composition & method & Curie temperature [K] \\
\hline
PrB4 (P4/mbm, UB4 type) & experiment & 25 \\
Ho0.6Gd0.4Al2 (in 19 kOe field) & experiment & 87 \\
NpAsS (P4/nmm, ZrSiS type) & experiment & 30 \\
BiMnO3 (perovskite) & experiment & 100 \\
GdPd (listed as T_C or temperature of peak magnetocaloric effect) & experiment & 39 \\
GdPt2 (approximate) & experiment & 37 \\
Sm0.56Sr0.44MnO3 & experiment & 143 \\
Fe87B5Sc8 (amorphous) & experiment & 298 \\
Fe (film, fcc, ultrathin, 2.5 monolayers on Cu(001), grown at room temperature, approximate maximum versus thickness) & experiment & 350 \\
CrBr3 (monolayer) & experiment & 34 \\
Fe52Ni48 & experiment & 735 \\
Eu0.83Fe4Sb12 (Im-3, polycrystal, filled skutterudite) & experiment & 84 \\
Fe2MnSi (DO3, approximate, second-order transition) & experiment & 250 \\
Pr0.5Sr0.4Ce0.1MnO3 & experiment & 310 \\
Eu2K6Cd5Ge41 (type-I clathrate) & experiment & 9.3 \\
Pr0.8Bi0.2MnO3 & experiment & 93 \\
Cr2S3 (rhombic) & experiment & 120 \\
Ho1.162Fe4B4 & experiment & 6.5 \\
(Y3Fe5O12)0.4(Ca3Fe2Si3O12)0.6 (ferrimagnetic garnet, listed as Néel temperature) & experiment & 302 \\
MnFe2O4 (Fd-3m, spinel, about 80% normal spinel) & experiment & 573 \\
Er2Co7B3 & experiment & 330 \\
SmFeO3 & experiment & 673 \\
CoS1.86Se0.14 (bulk, low-temperature peak) & experiment & 69 \\
UB2C (β) & experiment & 75 \\
Eu0.9735Gd0.0265O (film) & experiment & 120 \\
Sr2FeMoO6 (double perovskite, approximate) & experiment & 380 \\
TbY2Fe5O12 (Ia-3d, garnet, approximate, ferrimagnetic ordering) & experiment & 560 \\
La0.7Sr0.3MnO3 (ceramic, approximate, oxygen content near 3) & experiment & 365 \\
Tb0.9Y0.1Co3B2 (extrapolated from figure) & experiment & 26.5 \\
Y3Fe5O12 (Ia-3d, garnet) & experiment & 570 \\
La0.67Sr0.33Mn0.8Fe0.2O3 & experiment & 100 \\
Sm3Fe5O12 (Ia-3d, garnet, ferrimagnetic Neel point) & experiment & 578 \\